compound	density (measured) [g/cm³]
Pd9Si2 (Pnma, orthorhombic, calculated from X-ray cell)	10.65